Laboratory data

formula & method & heat capacity [J/(mol K)] \\
\hline
Na2SO4(H2O)10 (solid) & experiment & 567.2 \\